Experiment gives Y0.5Eu0.5SrBaCu3O6.94 (polycrystal, orthorhombic perovskite, oxygen-annealed only) a unit cell of a = 3.81 Å, b = 3.85 Å, c = 11.58 Å.
Experiments find that Zn (hexagonal) has a unit cell of a = 2.66 Å, c = 4.95 Å.
Experiments find that Zr(BH4)4 (P-43m, cubic) has a unit cell of a = 5.86 Å.
Experiment gives ScH0.30 (80 K) a unit cell of a = 3.329 Å, c = 5.285 Å.
Experiments find that PrB6 has a unit cell of a = 4.133 Å.
Experiment gives Zn5(OH)8Cl2 a unit cell of a = 12.59 Å, c = 15.87 Å.
Experiments find that RuAsSe (arsenopyrite type, 298 K) has a unit cell of b = 6.06 Å.
Experiment gives Ag3AsS3 (proustite, rhombohedral) a unit cell of a = 10.816 Å, c = 8.695 Å.
Experiments find that CeFe5.18Re6.82 (I4/mmm, ThMn12 type) has a unit cell of a = 8.745 Å, c = 4.782 Å.
Experiments find that CaCO3 (R-3c, powder, calcite) has a unit cell of a = 4.985 Å, c = 17.062 Å.
Experiments find that C (chaoite, hexagonal) has a unit cell of a = 8.95 Å, c = 14.08 Å.
Experiments find that La2O2SO4 (orthorhombic) has a unit cell of a = 4.286 Å.
Experiment gives Ca14MgSb10.95Sn0.05 (powder, nominal composition) a unit cell of a = 16.72 Å, c = 22.6 Å.
Experiments find that Ar (Fm-3m, fcc, 4 K) has a unit cell of a = 5.31 Å.
Experiments find that Tl (Im-3m, β, bcc, phase stable only above 507 K, temperature of measurement unclear) has a unit cell of a = 3.882 Å.
Experiments find that Fe0.31Ni0.69Te2 (P-3m1, CdI2 type) has a unit cell of a = 3.836 Å, c = 5.402 Å.
Experiments find that CaSrFe1.5Mn0.5O5.5 (Pm-3m, cubic perovskite, oxygen content approximate, oxidised in air) has a unit cell of a = 3.828 Å.
Experiments find that CrPd (P4/mmm, CuAu I type (L1_0)) has a unit cell of a = 3.879 Å, c = 3.802 Å.
Experiment gives Ca2SnO4 a unit cell of a = 5.753 Å, b = 9.703 Å, c = 3.267 Å.
Experiment gives Ti3AlC (Pm-3m, perovskite) a unit cell of a = 4.16 Å.
Experiment gives CuPb2(AsO4)(SO4)(OH) (arsentsumebite, setting with a < c) a unit cell of a = 7.804 Å, b = 5.89 Å, c = 8.964 Å.
Experiment gives Po (Pm-3m, α, cubic) a unit cell of a = 3.352 Å.
Experiment gives Pb5(PO4)3F (apatite) a unit cell of a = 9.75 Å.
Experiment gives MgNi2 (P63/mmc, C36, MgNi2 type) a unit cell of a = 4.81 Å, c = 15.77 Å.